Reported measurements

formula	microindentation hardness (measured) [kgf/mm²]
Mn0.96Ti0.03S (Fm-3m, α, quenched solid solution)	215
Y2O3 (film, deposited at 416 °C, grain size 14 um, 298 K)	320